Reported measurements

formula, source, thermal conductivity [W/(m K)]
"Cu (99.999% pure, annealed, 100 K)", experimental, 450